{"formula": "WO2 (P42/mnm, rutile, for W-O)", "source": "lab-measured", "bond length [Å]": 2}
{"formula": "La (Fm-3m, fcc, for La-La, 298 K)", "source": "lab-measured", "bond length [Å]": 3.745}
{"formula": "Bi3Mn4O12(NO3) (P3, powder, N-O(5) in nitrate group, for N-O)", "source": "lab-measured", "bond length [Å]": 1.23}
{"formula": "CuBr2 (distorted CdI2 type, four short bonds of distorted octahedron, for Cu-Br)", "source": "lab-measured", "bond length [Å]": 2.4}
{"formula": "NaCoHP2O7 (shortest P-O distance, for P-O)", "source": "lab-measured", "bond length [Å]": 1.498}
{"formula": "MnF3 (short bond of three distinct Mn-F distances, for Mn-F)", "source": "lab-measured", "bond length [Å]": 1.8}
{"formula": "Sm2Si2O7 (P41, tetragonal, P41, average over 9-coordinate Sm2 site, for Sm-O)", "source": "lab-measured", "bond length [Å]": 2.56}
{"formula": "In (face-centred tetragonal, for In-In)", "source": "lab-measured", "bond length [Å]": 3.24}
{"formula": "Ne (Fm-3m, fcc, extrapolated to 0 K and zero pressure, for Ne-Ne)", "source": "lab-measured", "bond length [Å]": 3.13}
{"formula": "KIO4 (I41/a, for I-O)", "source": "lab-measured", "bond length [Å]": 1.8}
{"formula": "Cs2Zn(NO2)4 (shorter of two Zn-O distances, for Zn-O)", "source": "lab-measured", "bond length [Å]": 2.085}
{"formula": "AuMn2 (I4/mmm, powder, MoSi2 type, for Mn-Mn)", "source": "lab-measured", "bond length [Å]": 2.75}
{"formula": "CrBr3 (R32, for Cr-Br)", "source": "lab-measured", "bond length [Å]": 2.58}
{"formula": "PtTe2 (CdX2 type (layered), for Pt-Te)", "source": "lab-measured", "bond length [Å]": 2.676}
{"formula": "PuNi2 (Fd-3m, Cu2Mg type, Ni-rich, for Ni-Ni)", "source": "lab-measured", "bond length [Å]": 2.516}
{"formula": "CaMnBr4(H2O)8 (C2/m, for Ca-Br)", "source": "lab-measured", "bond length [Å]": 3.073}
{"formula": "AlSb (F-43m, zincblende, derived from lattice constant, for Al-Sb, 291 K)", "source": "lab-measured", "bond length [Å]": 2.655}
{"formula": "Al2O3 (α, Al in sixfold coordination, representative Al-O length, for Al-O)", "source": "lab-measured", "bond length [Å]": 1.92}
{"formula": "(Ca2CoO3)0.62CoO2 (powder, misfit-layered, mean apical Co2-O3 in rock-salt-type subsystem, modulated structure, for Co-O)", "source": "lab-measured", "bond length [Å]": 1.8}
{"formula": "Bi2In4S9 (mean metal-anion distance, for In-S)", "source": "lab-measured", "bond length [Å]": 2.631}
{"formula": "LiN3(H2O) (P63/mcm, for N-N)", "source": "lab-measured", "bond length [Å]": 1.174}
{"formula": "Cu2O (Pn-3m, cuprite, for Cu-O)", "source": "lab-measured", "bond length [Å]": 1.84}
{"formula": "Ba (for Ba-Ba)", "source": "lab-measured", "bond length [Å]": 4.346}
{"formula": "NdTe3 (Cmcm, NdTe3 type, for Nd-Te)", "source": "lab-measured", "bond length [Å]": 3.21}
{"formula": "MgO (Fm-3m, NaCl type, for Mg-O)", "source": "lab-measured", "bond length [Å]": 2.106}
{"formula": "Bi (rhombohedral, for Bi-Bi)", "source": "lab-measured", "bond length [Å]": 3.09}
{"formula": "Co(NH3)6HgCl5 (Pnma, mean, for Co-N)", "source": "lab-measured", "bond length [Å]": 1.96}
{"formula": "PuNi2 (Fd-3m, Cu2Mg type, for Pu-Ni)", "source": "lab-measured", "bond length [Å]": 2.96}
{"formula": "NbS3 (metal-metal distance within pair, paired phase, for Nb-Nb)", "source": "lab-measured", "bond length [Å]": 3.04}
{"formula": "K2Mo8O16 (Mo(2)-Mo(2'), regular clusters, for Mo-Mo)", "source": "lab-measured", "bond length [Å]": 2.551}
{"formula": "KFe2As2 (I4/mmm, ThCr2Si2 type, for Fe-As)", "source": "lab-measured", "bond length [Å]": 2.39}
{"formula": "MgH2 (P42/mnm, rutile, four of the six bonds in the octahedron, for Mg-H)", "source": "lab-measured", "bond length [Å]": 1.954}